Values from experiment

- Si (amorphous, film, hydrogenated a-Si:H, n-type, phosphorus-doped, PECVD at 220 C): optical gap (measured) 1.8 eV
- Al2Te3 (powder, diffuse reflectance, 300 K): optical gap (measured) 2.5 eV
- CdSe (film, direct, sputtered, annealed at 500 C, Cd-rich (Cd:Se 58:42), transmittance Tauc plot): optical gap (measured) 1.7 eV
- CuInSe2 (film, spray-pyrolysed polycrystalline film, high resistivity, optical transmission and reflection, 298 K): optical gap (measured) 1.0 eV